{"formula": "Si (Debye fit near T = 0.3 theta, calorimetric)", "source": "experimental", "Debye temperature [K]": 630}
{"formula": "InSb (F-43m, sphalerite)", "source": "experimental", "Debye temperature [K]": 202}
{"formula": "Si (280 K)", "source": "experimental", "Debye temperature [K]": 645}
{"formula": "(Bi0.83Fe0.17)FeO3 (powder, perovskite-type, from fit of atomic displacement parameters, 10-650 K, diffraction)", "source": "experimental", "Debye temperature [K]": 288}